Measured properties

Experiment gives AlN (doped crystals, Hall) a hole mobility of 14 cm²/(V s).
Experiments find that Cu2Se (film, solution-processed film) has a hole mobility of 3.9 cm²/(V s).
Experiment gives Si (Fd-3m, diamond structure, guide value for pure material, 298 K) a hole mobility of 500 cm²/(V s).
Experiments find that RhAs3 (Im-3, 1e+19 carriers per cm³, skutterudite, p-type, 298 K) has a hole mobility of 2370 cm²/(V s).
Experiments find that PbSe (cubic, 300 K) has a hole mobility of 1000 cm²/(V s).
Experiment gives Se (α-monoclinic) a hole mobility of 0.2 cm²/(V s).
Experiment gives Sb2Te3 (film, 2.6e+19 carriers per cm³, p-type, in film plane, mixed (00l) + (1011) orientation, 298 K) a hole mobility of 408 cm²/(V s).
Experiments find that SnS (Pnma, film, orthorhombic) has a hole mobility of 3.7 cm²/(V s).
Experiments find that InAs (drift, 300 K) has a hole mobility of 460 cm²/(V s).
Experiment gives Si (low-field) a hole mobility of 500 cm²/(V s).
Experiments find that GaSe (P63/mmc, hexagonal, along c) has a hole mobility of 210 cm²/(V s).
Experiment gives ZnO (film, 2.3e+18 carriers per cm³, p-type, Ag-doped, on c-plane sapphire) a hole mobility of 3 cm²/(V s).